Gap
- Rb0.25WO3: 0 eV
- Ba3S(GeOS3): 3.63 eV